Values from experiment

Experiments find that EuCo2P2 (I4/mmm, ThCr2Si2 type, Eu sublattice order, uncollapsed structure) has a Néel temperature of 67 K.
Experiment gives Mn3.67Sn (P63/mmc, Ni3Sn type, approximate, broad susceptibility maximum, tentative assignment) a Néel temperature of 365 K.
Experiments find that PrFe2Ge2 (I4/mmm, ThCr2Si2 type) has a Néel temperature of 14 K.
Experiment gives NiCl2 a Néel temperature of 52 K.
Experiment gives Dy (helical order) a Néel temperature of 176 K.
Experiment gives CaCo0.5W0.5O3 a Néel temperature of 26 K.
Experiments find that Er (c-axis sinusoidal order) has a Néel temperature of 84 K.
Experiment gives YbFeO3 (orthoferrite, canted antiferromagnet, printed as Tc) a Néel temperature of 631 K.